Values from experiment

composition, source, breakdown field [kV/cm]
"Al2O3 (R-3c, ceramic, α, 99.9% pure, 3.99 g/cm3, 60 Hz AC rms, 0.13 cm thick)", experimental, 200.7
"Pb0.89La0.06Sr0.05(Zr0.95Ti0.05)O3 (film, antiferroelectric thin-film capacitor)", experimental, 2068.9
Pb0.92La0.08Zr0.52Ti0.48O3 (film), experimental, 1600
Si3N4 (commercial packaging insulator), experimental, 150
Pb0.9La0.1(Zr0.52Ti0.48)O3 (film), experimental, 3400
"Bi0.435Na0.315Sr0.25TiO3 (ceramic, scraped thick film, about 0.04 mm thick, maximum value)", experimental, 569
"SiO (film, evaporated film)", experimental, 400
"TiO2 (film, reactively sputtered)", experimental, 240
"(Bi0.2Na0.2K0.2La0.2Sr0.2)TiO3 (ceramic, nanostructured ceramic)", experimental, 180
"Na0.375Bi0.375Sr0.25Ti0.975Nb0.025O3 (ceramic, perovskite)", experimental, 100
"PbZrO3 (film, (110) or (111) oriented film)", experimental, 700
"KH2PO4 (0.2 mm thick, thermal breakdown, apparently at 150 C)", experimental, 180